Measured properties

Experiments find that Si (acceptor, for oxygen-vacancy complex (A-centre)) has a defect level below the conduction band of 0.17 eV.

Experiments find that Ge (second acceptor, -/2-, substitutional, for Ni) has a defect level below the conduction band of 0.3 eV.

Experiments find that Si (n-type, after slow cooling, for Mn cluster) has a defect level below the conduction band of 0.21 eV.

Experiments find that Si (acceptor, V is vanadium, for Au-V pair) has a defect level below the conduction band of 0.2 eV.

Experiment gives ZnS (double donor, activation energy, transition printed as V_S(2-) to V_S(-), for S vacancy) a defect level below the conduction band of 0.14 eV.

Experiments find that Si (for Mg) has a defect level below the conduction band of 0.227 eV.

Experiments find that SiC (P63mc, 4H, acceptor, for Ti) has a defect level below the conduction band of 0.12 eV.

Experiment gives Cd0.97Mn0.03Te (DX-like centre, acceptor-like two-electron ground state, thermal emission activation energy, for Ga) a defect level below the conduction band of 0.43 eV.